Experimental results

- Ti (298.15 K): heat capacity (measured) 25 J/(mol K)
- HfB2 (zone-refined sample, 295.76 K): heat capacity (measured) 49 J/(mol K)
- Fe0.877S (pyrrhotite, 296.68 K): heat capacity (measured) 50 J/(mol K)
- Be (P63/mmc, hcp, 300 K): heat capacity (measured) 17 J/(mol K)
- SnSe (298.15 K): heat capacity (measured) 51 J/(mol K)
- Fe (high purity iron, 273 to 373 K): heat capacity (measured) 25 J/(mol K)
- Na (273 K): heat capacity (measured) 27 J/(mol K)
- S (α (rhombic), 300 K): heat capacity (measured) 23 J/(mol K)
- ZrSiO4 (zircon, refractory material, 273 K): heat capacity (measured) 101 J/(mol K)
- C (Fd-3m, diamond, 300.57 K): heat capacity (measured) 6.2 J/(mol K)
- Se (black, 298 K): heat capacity (measured) 25 J/(mol K)
- Si3N4 (300 K): heat capacity (measured) 101 J/(mol K)
- Ag (300 K): heat capacity (measured) 25 J/(mol K)
- Hf (hcp, 293 K): heat capacity (measured) 26 J/(mol K)
- Tm (hcp, 293 K): heat capacity (measured) 28 J/(mol K)
- SiC (ceramic, engine ceramic): heat capacity (measured) 25 J/(mol K)
- Sb2O3: heat capacity (measured) 110 J/(mol K)
- Hg2Cl2 (calomel, tetragonal, 298 K): heat capacity (measured) 102 J/(mol K)
- GaP (298 K): heat capacity (measured) 44 J/(mol K)
- SiC (ceramic, porosity below 2%, 293 K): heat capacity (measured) 24 J/(mol K)
- AgCN (R3m, trigonal, 298 K): heat capacity (measured) 66 J/(mol K)
- PbI2 (298 K): heat capacity (measured) 77 J/(mol K)
- CuSO4: heat capacity (measured) 100 J/(mol K)
- Ag2Te (298 K): heat capacity (measured) 89 J/(mol K)
- Al2O3 (α, 298 K): heat capacity (measured) 78 J/(mol K)
- TlBr: heat capacity (measured) 51 J/(mol K)
- CaSO4(H2O)0.5 (298 K): heat capacity (measured) 119 J/(mol K)
- SiO2 (amorphous, mean over 0 to 100 C, 273 to 373 K): heat capacity (measured) 44 J/(mol K)
- CaO (300 K): heat capacity (measured) 42 J/(mol K)
- S (α, 298 K): heat capacity (measured) 23 J/(mol K)
- SnO (300 K): heat capacity (measured) 48 J/(mol K)
- NaPO3 (298 K): heat capacity (measured) 92 J/(mol K)